composition	magnetic anisotropy constant (measured) [MJ/m³]
Fe3O4 (Fd-3m, magnetite, cubic spinel, K1)	-0.014
Mn0.4Fe2.6O4 (290 K)	-0.0045
Mn0.28Zn0.19Fe2.53O4 (295 K)	-0.004
Fe0.208Co0.148Ni0.644 (K1; composition converted from mass %, 293 K)	0.0009
Al0.21Fe2.80O4 (120 K)	-0.01
Ni (298 K)	-0.005
CrTe (hexagonal, K1, 283 K)	-0.15
MnBi	0.89
Gd (uniaxial, 4.2 K)	-0.12
FeNi (P4/mmm, AuCu structure (ordered), K1 of whole specimen with mixed c-axis variants (60% along [100], 20% [010], 20% [001]), neutron irradiated at 295 C in a field; K2 = 2.3e6 erg/cm3, along [100])	0.32
ThCo5 (298 K)	2.6
Fe0.35Ni0.65 (fcc, K1; nominal composition, 763 K)	0.00048
Y3Fe4.98Si0.02O12 (Ia-3d, garnet, 293 K)	-0.00045
Lu1.8Sm1.2Fe5O12 (Ia-3d, film, garnet, uniaxial Ku of LPE epitaxial film, cubic anisotropy neglected)	0.03
BaCoFe17O27 (P63/mmc, W-type hexaferrite, K1, 77 K)	-0.3
Pr2Fe14B (P42/mnm, 280 K)	6.1